Laboratory data

| composition | Debye temperature [K], measured |
|---|---|
| LiF (from heat capacity near T = half theta, calorimetric) | 680 |
| MoC0.5 (β, computed per mole of metal atoms, not per mole of all atoms, calorimetric) | 492 |
| Mg (measured at about half the Debye temperature) | 400 |
| Rh0.9Cu0.1 (calorimetric) | 339 |
| Sn (I41/amd, β, calorimetric) | 170 |
| Kr (solid, from low-temperature specific heat, calorimetric) | 72 |
| As (rhombohedral, from specific heat between θ/2 and θ, calorimetric) | 290 |
| La1.85Sr0.15CuO4 (low-temperature limit, calorimetric) | 440 |
| Ag (value used to scale measured specific heat to Debye curve) | 215 |
| NbN0.908 (47.6 at.% N, nitrided powder, calorimetric) | 307 |
| CdSnAs2 (chalcopyrite, calorimetric, 0 K) | 281 |
| TaC (per gram-atom of alloy, elastic) | 573 |
| Cr5Si3 (film, Bloch-Grüneisen fit with parallel resistor, resistivity) | 502 |
| ZnTe (F-43m, sphalerite, 80 K) | 250 |
| Ho | 191 |
| BN (for T near half the Debye temperature, calorimetric) | 600 |